Experimental results

Ga0.83In0.17As was studied experimentally, and its band gap equals 1.18 eV.
SiO2 (film, REELS onset) was studied experimentally, and its band gap equals 8.9 eV.
NiO (Fm-3m, rock-salt, approximate, gap for the d states) was studied experimentally, and its band gap equals 4.0 eV.
As measured, AgBr (indirect) is found to have a band gap of 2.68 eV.